Task: give the experimental result for Na4ClSi3Al3O12 (at 535 nm, sodalite, natural sample, Tl line).
Answer: refractive index 1.4868

Q: What refractive index has been measured for FeSO4(H2O) (at 589 nm, szomolnokite, single value)?
A: 1.623.

Task: give the experimental result for SrMoO4 (at 589 nm, in the basal plane).
Answer: refractive index 1.921

Q: What refractive index has been measured for CaYAlO4 (at 589 nm, greatest principal value)?
A: 1.929.

Task: give the experimental result for TbFeO3 (at 558300 nm, orthoferrite, at 537 GHz, along b, 300 K).
Answer: refractive index 4.9

Q: What refractive index has been measured for Mg (at 400 nm)?
A: 0.52.

Task: give the experimental result for C (Fd-3m, at 1000 nm, diamond, wavelength given only as to 1 um, 300 K).
Answer: refractive index 2.4

Q: What refractive index has been measured for HgS (at 589 nm, cinnabar, least principal value)?
A: 2.91.

Q: What refractive index has been measured for Sr(PO3)2 (amorphous, at 546 nm)?
A: 1.5614.

Q: What refractive index has been measured for Ta2O5 (film, sol-gel film on Si, saturated value after firing above 500 C)?
A: 2.1.

Q: What refractive index has been measured for MgF2 (ceramic, at 1.2e+06 nm)?
A: 2.165.

Q: What refractive index has been measured for Pb3CuCl2O2(OH)2 (P21/m, at 589 nm, chloroxiphite, greatest principal value)?
A: 2.25.

Task: give the experimental result for Cs2Cd(SO4)2(H2O)6 (at 589 nm, monoclinic, least principal value).
Answer: refractive index 1.4975

Task: give the experimental result for RbTiOPO4 (at 610.4 nm, greatest principal value, 298 K).
Answer: refractive index 1.8952

Task: give the experimental result for LiKSO4 (at 486.1 nm, hexagonal, in the basal plane).
Answer: refractive index 1.4765

Task: give the experimental result for AlN (at 4000 nm, along c, 298 K).
Answer: refractive index 2.092